Values from experiment

formula, source, heat capacity [J/(mol K)]
MnSiO3 (298 K), measured, 86.4
CuSO4(H2O)3 (282 K), measured, 204
"Er2(SO4)3 (Pbcn, orthorhombic, 298.15 K)", measured, 271.1
Mg (298 K), measured, 24
"Na2CO3(H2O)10 (monoclinic, 298 K)", measured, 537.1
"SiO2 (P3121, α-quartz, 298 K)", measured, 44.6
"YLiF4 (I41/a, Nd-doped laser crystal)", measured, 137
CoO (298 K), measured, 55.27
Th (273 to 373 K), measured, 27.1
"NbC0.88 (disordered state, 298.16 K)", measured, 34.7
"AlN (ceramic, 300 K)", measured, 31.6
CsBr (Pm-3m), measured, 51.76
CsF (298 K), measured, 51
"Tm (from polynomial fit against temperature, 298 K)", measured, 25.424
"Be (P63/mmc, hcp, 298 K)", measured, 16.96
"Ti (P63/mmc, α (hcp), 273 to 373 K)", measured, 25.3
Pb (298 K), measured, 26.65
Li (298 K), measured, 24.4
V2C (298 K), measured, 55.9
ICl (298 K), measured, 55.2
"CaAl2Si2O8 (anorthite, 298 K)", measured, 212
"Y3Al5O12 (cubic, Nd-doped laser crystal)", measured, 350
"NH3OHCl (solid, 298 K)", measured, 92
Mg2V2O7 (298 K), measured, 201.79